When Ba8Ga14Si31 (2.3e+21 carriers per cm³, 298 K) is measured, the electron mobility is 6.1 cm²/(V s).

Researchers measured Zn0.9Mg0.1Ga2O4 (6e+17 carriers per cm³, spinel, n-type, maximum measured, Hall, 298 K) and found that its electron mobility is 31 cm²/(V s).

Researchers measured Ba0.06Yb0.22Co3.77Fe0.23Sb12 (Im-3, 3e+20 carriers per cm³, filled skutterudite, n-type, 298 K) and found that its electron mobility is 21.3 cm²/(V s).

When CdIn2S4 (4.8e+17 carriers per cm³, grown from melt with S excess, Hall, 120 K) is measured, the electron mobility is 100 cm²/(V s).

When GaAs (film, 1.4e+14 carriers per cm³, n-type, N-doped epitaxial layer, NH3 added in growth) is measured, the electron mobility is 5500 cm²/(V s).

When GaAs (film, 1.9e+15 carriers per cm³, n-type, Ge-doped epitaxial layer, 300 K) is measured, the electron mobility is 6640 cm²/(V s).

When SiO2 (300 K) is measured, the electron mobility is 20 cm²/(V s).

Researchers measured HgSe (sphalerite, 298 K) and found that its electron mobility is 20000 cm²/(V s).

Researchers measured Cd2SnO4 (Fd-3m, film, 4.2e+20 carriers per cm³, spinel, (400) textured, pulsed laser deposited at 500 C in O2, Hall, 298 K) and found that its electron mobility is 30.9 cm²/(V s).

Researchers measured Bi2Te3 (film, 3.1e+19 carriers per cm³, n-type, in film plane, mixed (00l) + (015) orientation, 298 K) and found that its electron mobility is 107 cm²/(V s).

When In0.54Ga0.46As (2.7e+16 carriers per cm³, n-type, undoped, 300 K) is measured, the electron mobility is 6240 cm²/(V s).

Researchers measured SnO2 (film, 1.3e+20 carriers per cm³, undoped, CVD, Hall) and found that its electron mobility is 12.8 cm²/(V s).

When Ga0.47In0.53As (film, 1e+15 carriers per cm³, n-type, VPE-grown, 77 K) is measured, the electron mobility is 35400 cm²/(V s).

When CdGeAs2 (approximate, 298 K) is measured, the electron mobility is 1000 cm²/(V s).

Researchers measured Si (amorphous, hydrogenated, a-Si:H) and found that its electron mobility is 1 cm²/(V s).

When FeS2 (Pa-3, 1.1e+18 carriers per cm³, pyrite, n-type, natural crystal, Hall) is measured, the electron mobility is 100 cm²/(V s).